{"formula": "Ni0.5Au0.5 (for Ni, 1149 to 1198 K)", "source": "experimental", "activation energy of diffusion [kcal/mol]": 44}
{"formula": "PbSe (undoped, for Pb)", "source": "experimental", "activation energy of diffusion [kcal/mol]": 19}
{"formula": "Zn (self-diffusion, for Zn, along c)", "source": "experimental", "activation energy of diffusion [kcal/mol]": 20}
{"formula": "Al (interdiffusion, 0 to about 2 at.% Cu, for Cu, 775 to 811 K)", "source": "experimental", "activation energy of diffusion [kcal/mol]": 30}
{"formula": "Co0.597Mn0.206Ni0.195 (polycrystal, for Co, 1333 to 1433 K)", "source": "experimental", "activation energy of diffusion [kcal/mol]": 54}
{"formula": "Fe0.1Pd0.9 (chemical interdiffusion, for Fe, 1373 to 1523 K)", "source": "experimental", "activation energy of diffusion [kcal/mol]": 56}
{"formula": "Fe (polycrystal, γ, for Fe, 1348 to 1613 K)", "source": "experimental", "activation energy of diffusion [kcal/mol]": 68}
{"formula": "Fe (Fm-3m, γ, for H, 1173 to 1673 K)", "source": "experimental", "activation energy of diffusion [kcal/mol]": 9.9}
{"formula": "Ag0.9952Sn0.0048 (polycrystal, for Ag, 973 to 1123 K)", "source": "experimental", "activation energy of diffusion [kcal/mol]": 41}
{"formula": "Zr (α, for Cu, in the basal plane, 888 to 1132 K)", "source": "experimental", "activation energy of diffusion [kcal/mol]": 37}
{"formula": "Ta (bcc, about 1 at% O, for O, 523 to 723 K)", "source": "experimental", "activation energy of diffusion [kcal/mol]": 27}
{"formula": "Fe2Ti (polycrystal, for Fe, 1123 to 1373 K)", "source": "experimental", "activation energy of diffusion [kcal/mol]": 75}
{"formula": "Co2SiO4 (for Si, 1473 to 1573 K)", "source": "experimental", "activation energy of diffusion [kcal/mol]": 79}
{"formula": "Pb (for Pb, 473 to 596 K)", "source": "experimental", "activation energy of diffusion [kcal/mol]": 26}
{"formula": "Al2O3 (polycrystal, corundum, for Al)", "source": "experimental", "activation energy of diffusion [kcal/mol]": 105}
{"formula": "Au0.51Cd0.49 (115Cd tracer, for Cd, 713 to 823 K)", "source": "experimental", "activation energy of diffusion [kcal/mol]": 31}
{"formula": "Pb (Fm-3m, fcc, for Pb)", "source": "experimental", "activation energy of diffusion [kcal/mol]": 24}
{"formula": "Mo0.65W0.35 (for W, 1773 to 2673 K)", "source": "experimental", "activation energy of diffusion [kcal/mol]": 92}
{"formula": "U0.84Mo0.16 (γ, chemical interdiffusion, for Mo, 1123 to 1323 K)", "source": "experimental", "activation energy of diffusion [kcal/mol]": 46}
{"formula": "Al0.812Zn0.188 (polycrystal, for Al, 603 to 733 K)", "source": "experimental", "activation energy of diffusion [kcal/mol]": 27}
{"formula": "Ag0.5Au0.5 (for Ag, 907 to 1245 K)", "source": "experimental", "activation energy of diffusion [kcal/mol]": 43}
{"formula": "Ti0.5Nb0.5C (Fm-3m, rock-salt, for Nb, 2393 to 2553 K)", "source": "experimental", "activation energy of diffusion [kcal/mol]": 120}
{"formula": "PbO (α, for Pb, 673 to 873 K)", "source": "experimental", "activation energy of diffusion [kcal/mol]": 66}
{"formula": "Ti (polycrystal, β, higher-energy term of two, for Mn, 1173 to 1873 K)", "source": "experimental", "activation energy of diffusion [kcal/mol]": 58}
{"formula": "Cu0.6Ni0.2Zn0.2 (for Zn, 1073 to 1173 K)", "source": "experimental", "activation energy of diffusion [kcal/mol]": 53}
{"formula": "Ti (Im-3m, polycrystal, β, lower-energy term of two listed, for Ni, 1198 to 1873 K)", "source": "experimental", "activation energy of diffusion [kcal/mol]": 30}
{"formula": "Fe0.9062Si0.0938 (α, chemical interdiffusion, for Si, 1173 to 1373 K)", "source": "experimental", "activation energy of diffusion [kcal/mol]": 51}
{"formula": "Pu0.967Ga0.033 (polycrystal, ε, for Pu, 847 to 917 K)", "source": "experimental", "activation energy of diffusion [kcal/mol]": 13}
{"formula": "Pr (Im-3m, polycrystal, bcc, for Cu, 1086 to 1187 K)", "source": "experimental", "activation energy of diffusion [kcal/mol]": 18}
{"formula": "Al (chemical diffusion, 0-0.5 at.% Si, for Si, 617 to 904 K)", "source": "experimental", "activation energy of diffusion [kcal/mol]": 30}
{"formula": "V (for O, 333 to 2098 K)", "source": "experimental", "activation energy of diffusion [kcal/mol]": 30}
{"formula": "Rh0.9W0.1 (β, interdiffusion, for Rh, 1573 to 2073 K)", "source": "experimental", "activation energy of diffusion [kcal/mol]": 42}